{"formula": "NH4NO2 (solid, 288 K)", "source": "experimental", "density [g/cm³]": 1.7}
{"formula": "(NH4)2SiF6 (α (cryptohalite), 298 K)", "source": "experimental", "density [g/cm³]": 2.011}
{"formula": "Eu (293 K)", "source": "experimental", "density [g/cm³]": 5.3}
{"formula": "NH4Fe(SO4)2 (hexagonal, 295 K)", "source": "experimental", "density [g/cm³]": 2.49}
{"formula": "CrB2 (hexagonal)", "source": "experimental", "density [g/cm³]": 5.22}
{"formula": "NiF2 (298 K)", "source": "experimental", "density [g/cm³]": 4.814}
{"formula": "NaI (cubic, 300 K)", "source": "experimental", "density [g/cm³]": 3.6689}
{"formula": "Fe (α)", "source": "experimental", "density [g/cm³]": 7.875}
{"formula": "K3Sb (α)", "source": "experimental", "density [g/cm³]": 2.35}
{"formula": "Fe2O3 (298 K)", "source": "experimental", "density [g/cm³]": 5.29}
{"formula": "Mo2B5 (R-3m, Mo2B5 type)", "source": "experimental", "density [g/cm³]": 7.01}
{"formula": "FeSO4(H2O)7 (298 K)", "source": "experimental", "density [g/cm³]": 1.89}
{"formula": "ZnI2 (R-3m, CdCl2 type)", "source": "experimental", "density [g/cm³]": 4.696}
{"formula": "PbUO2SiO4(H2O) (kasolite, natural mineral)", "source": "experimental", "density [g/cm³]": 6.5}
{"formula": "ZnAl2Se4 (I-4, direct experimental density, not x-ray)", "source": "experimental", "density [g/cm³]": 4.37}
{"formula": "Rb2ZnSn3S8 (α, triclinic, X-ray density)", "source": "experimental", "density [g/cm³]": 3.496}